What is the bandgap of La5Ge3? It has none, as it is a metal. For GeSe2, the bandgap is 2.5 eV.